Laboratory data

- Fe (average of experimental values, 298 K): shear modulus (lab-measured) 80.63 GPa
- Ba (Im-3m, bcc): shear modulus (lab-measured) 6.33 GPa